Experimental results

By experiment, one obtains for Sb (at 400 nm, polished surface, 293 K) a reflectance of 62 %. By experiment, one obtains for PbTeCl2 (at 400 nm, kolarite, R1, minimum) a reflectance of 25 %. Measurements on NaCrS2 (R-3m, at 640 nm, caswellsilverite, R1 of anisotropic grain, polarised light) yield a reflectance of 30.7 %. Measurements on Pd11Te2Se2 (Fd-3m, at 546 nm, miessiite) yield a reflectance of 51.63 %. Measurements on Al (film, at 650 nm, coated plane mirror, directional-hemispherical) yield a reflectance of 89.8 %. By experiment, one obtains for FeTa2O6 (at 625 nm, tapiolite, mean over grains, unpolarised, in air, natural mineral) a reflectance of 16.3 %. Measurements on Ag (at 250 nm) yield a reflectance of 30 %. By experiment, one obtains for FeCr2O4 (Fd-3m, at 420 nm, chromite) a reflectance of 13 %. By experiment, one obtains for Cu2Pd3Se4 (P21/c, at 650 nm, jagueite, R2, in air) a reflectance of 52 %. By experiment, one obtains for CuBiS2 (emplectite, white light (3050 K source), relative to pyrite 54.5%, mean over orientations, 298 K) a reflectance of 38.5 %. Measurements on Cd (at 3060 nm, cast) yield a reflectance of 93 %. By experiment, one obtains for TiN0.6C0.4 (at 600 nm) a reflectance of 44 %.